formula	formation enthalpy (experimental) [kJ/mol]
CaCl2(H2O)6 (trigonal)	-2625
Na4UO5 (weighted average, selected value, 298.15 K)	-2456.6
Pr2(SeO4)3(H2O)5 (powder, 298.15 K)	-4545
Sr(OH)2 (298 K)	-968.9
FeO (298 K)	-266.52
Ce2(SO4)3(H2O)8 (triclinic)	-6448
WCl4 (298 K)	-443
BaO2	-640
OsCl3	-190
LaCu5 (298 K)	-75.7
CaMoO4 (298 K)	-1541.4
UO3 (hexagonal, 298 K)	-1230
Na2CrO4(H2O)4 (298 K)	-2529
WO2	-562.8
Cu3BiSe3 (298 K)	-155.9
FeSi2	-81.17
TiC (Fm-3m, NaCl type, 298 K)	-184.1
Al2SiO5 (andalusite, 298.15 K)	-2589.9
CaCO3 (calcite, 298 K)	-1207.4
CaCl2(NH3)8	-1544
NaBr (cubic, 298 K)	-361.3
TiAl	-74.5
Li2CO3 (298 K)	-1215
PbS (Fm-3m, NaCl type, 298 K)	-94.1
MnO2 (298 K)	-518
BaH2 (orthorhombic)	-189.9
HgO (red form, 298 K)	-90.71
Cr2O3 (298 K)	-1140.6
Al2Si2O5(OH)4 (halloysite, 298.15 K)	-4101.5
AlPO4 (298 K)	-1733
ZrBr4	-803.33
Fe0.95O (298 K)	-264.4